Table 3. Band gap of some solids
Material	Eg (eV)
K2Ag2SnS4	2.66
AgAlP2Se6	2.42